| composition | static permittivity, measured |
|---|---|
| Ba(Tb0.5Nb0.5)O3 (ceramic, perovskite, at microwave frequency) | 39 |